Measured properties

composition, source, formation enthalpy [kJ/mol]
UOF2 (298 K), lab-measured, -1500
"CaCO3 (BaCO3 type, 298 K)", lab-measured, -1210
CdSO4(H2O) (298 K), lab-measured, -1240
BeI2(H2S)2 (298.15 K), lab-measured, -292
CsN3 (tetragonal), lab-measured, -20
CsReO4 (298 K), lab-measured, -1080
K2SeO3 (298 K), lab-measured, -982
Fe(ClO4)2(H2O)6 (298 K), lab-measured, -2070